Laboratory data

Researchers measured ZnS0.6Se0.4 (S-like (ZnS-like) mode of two-mode mixed crystal) and found that its zone-centre LO phonon is 336 cm⁻¹.

Researchers measured CsCl and found that its zone-centre LO phonon is 165 cm⁻¹.

When BP (F-43m, zincblende, 298 K) is measured, the zone-centre LO phonon is 829 cm⁻¹.

Researchers measured GaN (P63mc, wurtzite, A1, 300 K) and found that its zone-centre LO phonon is 734 cm⁻¹.

Researchers measured AgCl and found that its zone-centre LO phonon is 180 cm⁻¹.

Researchers measured SiC (F-43m, zincblende) and found that its zone-centre LO phonon is 972 cm⁻¹.

Researchers measured SiC and found that its zone-centre LO phonon is 950 cm⁻¹.

Researchers measured CdS0.54Se0.46 (upper of two modes, polarization not determined) and found that its zone-centre LO phonon is 291 cm⁻¹.

When SiC (P63mc, 2H, A1, axial optic) is measured, the zone-centre LO phonon is 968 cm⁻¹.

When CdTe (film, 298 K) is measured, the zone-centre LO phonon is 170 cm⁻¹.

Researchers measured LiBr (Fm-3m, rock salt) and found that its zone-centre LO phonon is 351 cm⁻¹.

When NaCl (Fm-3m, rock-salt, from assignment of second-order Raman spectra) is measured, the zone-centre LO phonon is 264 cm⁻¹.

When AlN (P63mc, wurtzite, E1, low temperature) is measured, the zone-centre LO phonon is 917 cm⁻¹.

When InSb (77 K) is measured, the zone-centre LO phonon is 191 cm⁻¹.

When CuBr (40 K) is measured, the zone-centre LO phonon is 170 cm⁻¹.

Researchers measured ZnO (along c) and found that its zone-centre LO phonon is 575 cm⁻¹.

When AgCl is measured, the zone-centre LO phonon is 189 cm⁻¹.

Researchers measured AlAs (300 K) and found that its zone-centre LO phonon is 404 cm⁻¹.

When SiC (wurtzite, A1, along c) is measured, the zone-centre LO phonon is 964 cm⁻¹.

Researchers measured PuO2 (1LO Raman band) and found that its zone-centre LO phonon is 578 cm⁻¹.

Researchers measured CdS (hexagonal, E1, in the basal plane, 298 K) and found that its zone-centre LO phonon is 305 cm⁻¹.

When Al0.44Ga0.56As (GaAs-like mode) is measured, the zone-centre LO phonon is 274 cm⁻¹.

When CdTe (chemically polished, 293 K) is measured, the zone-centre LO phonon is 168 cm⁻¹.

When PbF2 (Fm-3m, fluorite, F1u mode) is measured, the zone-centre LO phonon is 338 cm⁻¹.